- AlAs (F-43m, zincblende, with Pt, 300 K): Schottky barrier for electrons (experimental) 1 eV
- GaAs ((100) face, n-type, chemically etched surface, with Ni, 300 K): Schottky barrier for electrons (experimental) 0.7 eV
- ZnS (n-type, with Pt, 300 K): Schottky barrier for electrons (experimental) 1.8 eV
- SiC (P63mc, 6H, n-type, interface layer suspected, with Ag): Schottky barrier for electrons (experimental) 1.5 eV
- SiO2 (amorphous, film, SiO2 electron affinity taken as 0.9 eV, with Au): Schottky barrier for electrons (experimental) 4.3 eV
- Si ((100) face, 30 s wet etched, effective barrier, ideality factor 2.0, with Au, 298 K): Schottky barrier for electrons (experimental) 0.71 eV
- GaAs (n-type, as deposited, Au-capped Ni film, with Ni, 300 K): Schottky barrier for electrons (experimental) 0.96 eV
- GaAs (n-type, unannealed, approximate, with Pt): Schottky barrier for electrons (experimental) 0.9 eV